{"formula": "Pb2F2O (P42/nmc, shortest Pb-F, for Pb-F)", "source": "lab-measured", "bond length [Å]": 2.5}
{"formula": "PdF2 (two longer bonds of distorted octahedron, for Pd-F)", "source": "lab-measured", "bond length [Å]": 2.2}
{"formula": "Mg2SiO4 (Pnma, forsterite, mean of 6 in Mg(2) octahedron, for Mg-O)", "source": "lab-measured", "bond length [Å]": 2.1}
{"formula": "YbF2 (CaF2 type, for Yb-F)", "source": "lab-measured", "bond length [Å]": 2.4}
{"formula": "KF (Fm-3m, rocksalt, for K-F, 293 K)", "source": "lab-measured", "bond length [Å]": 2.7}
{"formula": "NiSO4(H2O)6 (water H2O(3), first H, for O-H)", "source": "lab-measured", "bond length [Å]": 0.96}
{"formula": "Fe3W3C (Fe3W3C type, cF112, Fe(2)-W, shortest, for Fe-W)", "source": "lab-measured", "bond length [Å]": 2.8}
{"formula": "(ClSON)3 (α, molecular solid, ring bonds, for N-S)", "source": "lab-measured", "bond length [Å]": 1.6}
{"formula": "Al4K12P8 (P-1, in dimeric anions, longer bond, for Al-P)", "source": "lab-measured", "bond length [Å]": 2.3}
{"formula": "CaMg2As2 (P-3m1, Al2CaSi2 type, for Mg-As)", "source": "lab-measured", "bond length [Å]": 2.6}
{"formula": "Sc (P63/mmc, hcp, for Sc-Sc)", "source": "lab-measured", "bond length [Å]": 3.2}
{"formula": "NaNH4SeO4(H2O)2 (II, Na(II)-O3, for Na-O, 148 K)", "source": "lab-measured", "bond length [Å]": 2.4}
{"formula": "KN3 (I4/mcm, tetragonal, for K-N)", "source": "lab-measured", "bond length [Å]": 3}
{"formula": "CaCu3Mn4O12 (Im-3, distorted perovskite, NaMn7O12 type, four nearest square-planar neighbours, for Cu-O)", "source": "lab-measured", "bond length [Å]": 1.9}
{"formula": "Ag2O (Pn-3m, cuprite type, for Ag-O)", "source": "lab-measured", "bond length [Å]": 2}
{"formula": "NbO2 (I41/a, low-temperature tetragonal (distorted rutile), Nb(2)-O(3), for Nb-O)", "source": "lab-measured", "bond length [Å]": 1.9}
{"formula": "InSb (F-43m, zincblende, for In-Sb)", "source": "lab-measured", "bond length [Å]": 2.8}
{"formula": "Th2N2Sb (I4/mmm, U2N2Sb type, for Th-N)", "source": "lab-measured", "bond length [Å]": 2.4}
{"formula": "In (face-centred tetragonal, for In-In, 293 K)", "source": "lab-measured", "bond length [Å]": 3.2}
{"formula": "La2NiO4 (in-plane oxygen, for Ni-O)", "source": "lab-measured", "bond length [Å]": 1.9}
{"formula": "CaFe3Si2O8(OH) (P21/c, ilvaite, monoclinic, average over Fe(B) octahedron, Fe2+, for Fe-O)", "source": "lab-measured", "bond length [Å]": 2.2}
{"formula": "Fe2P2O7 (P1, mean over first six-coordinated metal site, for Fe-O, 298 K)", "source": "lab-measured", "bond length [Å]": 2.2}
{"formula": "Fe2SiO4 (fayalite, mean over SiO4 tetrahedron, for Si-O)", "source": "lab-measured", "bond length [Å]": 1.6}
{"formula": "AlN (P63mc, wurtzite, shorter of two bond types, for Al-N)", "source": "lab-measured", "bond length [Å]": 1.9}
{"formula": "Cd2Re2O7 (Fd-3m, pyrochlore, shorter of two Cd-O distances, for Cd-O)", "source": "lab-measured", "bond length [Å]": 2.2}
{"formula": "CsMnF3 (P63/mmc, hexagonal BaTiO3 type (CsMnF3 I), mean over MnF6 octahedra, for Mn-F)", "source": "lab-measured", "bond length [Å]": 2.1}
{"formula": "Cr(NH3)3(O2)2 (Pnma, orthorhombic, within peroxide group, Cr in 4-fold position, for O-O)", "source": "lab-measured", "bond length [Å]": 1.4}
{"formula": "PtCl4(SCl2)2 (P21/c, for S-Cl)", "source": "lab-measured", "bond length [Å]": 2}
{"formula": "VF2 (P42/mnm, rutile, four equal bonds of MX6 octahedron, for V-F)", "source": "lab-measured", "bond length [Å]": 2.1}
{"formula": "NdBa2Cu3O6.85 (Pmmm, orthorhombic, Cu(1)-O(5), O site mostly vacant, for Cu-O)", "source": "lab-measured", "bond length [Å]": 1.9}
{"formula": "Pr2Si2O7 (α, mean over SiO4 tetrahedra, for Si-O)", "source": "lab-measured", "bond length [Å]": 1.6}
{"formula": "Ag3AsS3 (proustite, for Ag-S)", "source": "lab-measured", "bond length [Å]": 2.4}